Laboratory data

Researchers measured PbZr0.58Ti0.42O3 (film, rhombohedral perovskite, sputtered film annealed at 550 C) and found that its static permittivity is 800.
When S is measured, the static permittivity is 3.6.
When AlN (ceramic, at 10 GHz) is measured, the static permittivity is 8.
When Hg0.8Cd0.2Te (F-43m, zincblende, 300 K) is measured, the static permittivity is 18.5.